Experimental results

W2B5 (hexagonal) by measurement -> Young's modulus 790 GPa